Reported measurements

Measurements on MnP yield a melting point of 1100 °C.
Measurements on Li2BeF4 (rhombohedral) yield a melting point of 470 °C.
By experiment, one obtains for P (white (cubic)) a melting point of 44 °C.
Measurements on HfC0.95 (cubic, congruent, maximum of the system) yield a melting point of 3950 °C.
Measurements on YB66 (Fm-3c) yield a melting point of 2100 °C.
By experiment, one obtains for BaGa2Cl8 (incongruent) a melting point of 135 °C.
By experiment, one obtains for LiCaBO3 (congruent) a melting point of 915 °C.
Measurements on LuAlO3 (Pnma, perovskite, incongruent, Ce-doped) yield a melting point of 2050 °C.
By experiment, one obtains for ZrO2 (pure, approximate) a melting point of 2760 °C.
By experiment, one obtains for KV(SO4)2(H2O)12 a melting point of 20 °C.
By experiment, one obtains for KNO3 a melting point of 334 °C.
By experiment, one obtains for UGe3 a melting point of 1450 °C.
Measurements on PbI2 yield a melting point of 393 °C.
By experiment, one obtains for LaGaO3 (orthorhombic perovskite) a melting point of 1750 °C.
Measurements on N2O (solid) yield a melting point of -93 °C.
By experiment, one obtains for HfI4 (cubic) a melting point of 449 °C.
By experiment, one obtains for MoC (incongruent) a melting point of 2680 °C.
By experiment, one obtains for WO3 (tends to sublime) a melting point of 1470 °C.
By experiment, one obtains for NaOH a melting point of 318 °C.
By experiment, one obtains for Al2O3 (approximate) a melting point of 2100 °C.
Measurements on H2 (solid, triple point) yield a melting point of -259 °C.
Measurements on SrTiO3 yield a melting point of 2040 °C.
By experiment, one obtains for Tl2SnTe3 (orthorhombic, incongruent) a melting point of 364 °C.
By experiment, one obtains for NaCl(H2O)2 (hydrohalite, incongruent) a melting point of 0.1 °C.
By experiment, one obtains for POCl3 a melting point of 1 °C.
Measurements on BeI2 yield a melting point of 490 °C.
By experiment, one obtains for TiBe12 (incongruent, peritectic, ±60 °C) a melting point of 1550 °C.
Measurements on Pt (fcc) yield a melting point of 1770 °C.
By experiment, one obtains for NdN (Fm-3m, NaCl type) a melting point of 2560 °C.
Measurements on MoO2Cl2 (in sealed tube) yield a melting point of 184 °C.
Measurements on TcOF4 yield a melting point of 134 °C.
Measurements on Na3AsO4(H2O)12 yield a melting point of 86 °C.